Reported measurements

## BaFe12O19
Experimental results
saturation moment per atom: 0.625 μB